Laboratory data

- WC (HV0.2, 0.2 kgf load): Vickers hardness (measured) 2080 kgf/mm²
- Cr7C3: Vickers hardness (measured) 1600 kgf/mm²
- MoBe12 (ceramic, 298 K): Vickers hardness (measured) 950 kgf/mm²
- FeZn13 (film, ζ, monoclinic, HV0.025, layer in hot-dip galvanized coating): Vickers hardness (measured) 208 kgf/mm²
- SiO2 (amorphous): Vickers hardness (measured) 1070 kgf/mm²
- AlN (film, as-deposited aerosol-deposited layer, 50 gf load, 298 K): Vickers hardness (measured) 1470 kgf/mm²
- Ir3Fe (Pm-3m, chengdeite, 50 g load): Vickers hardness (measured) 452 kgf/mm²
- Li2Si2O5 (amorphous, glass, 500 g load): Vickers hardness (measured) 535 kgf/mm²
- Pd (soft state, approximate): Vickers hardness (measured) 40 kgf/mm²
- MgAl2O4 (ceramic, spinel, doped with 0.09 at.% Co, 2000 g load, SPS and HIP, 8.2 micron grains): Vickers hardness (measured) 1330 kgf/mm²
- ZrN (fcc): Vickers hardness (measured) 1988 kgf/mm²
- Pt0.678Rh0.322 (20 wt% Rh, 293 K): Vickers hardness (measured) 110 kgf/mm²
- Ta (fully annealed bulk, 300 K): Vickers hardness (measured) 80 kgf/mm²
- Au0.6Pt0.4 (single-phase solid solution): Vickers hardness (measured) 220 kgf/mm²
- CuBiS2 (emplectite, parallel to elongation): Vickers hardness (measured) 191 kgf/mm²
- Os (P63/mmc, polycrystal, hcp, arc-melted button, approximate): Vickers hardness (measured) 800 kgf/mm²